Laboratory data

compound, source, activation energy of diffusion [kcal/mol]
"Na2Si5O11 (amorphous, glass, self-diffusion, for Na, 623 to 773 K)", measured, 21.6
"U (polycrystal, γ, for Mn, 1060 to 1212 K)", measured, 13.88
"Se (polycrystal, trigonal, pressed annealed pellets, 93-96% dense, mainly bulk diffusion assumed, for S)", measured, 27
"Ni (for Cr, 1173 to 1373 K)", measured, 66
"Mg (polycrystal, for Ni, 673 to 873 K)", measured, 22.9
"Ti (polycrystal, β, low-energy term of two-exponential fit, for V, 1173 to 1813 K)", measured, 34.7
Fe0.9131Si0.0869 (for Si), measured, 51.37
"K2SiO3 (amorphous, for K)", measured, 17.5